Researchers measured AlN (film, c-textured film, near 2 GHz, along c) and found that its static permittivity is 10.17.
Researchers measured Ba2NaNb5O15 (tetragonal tungsten bronze, along c) and found that its static permittivity is 50.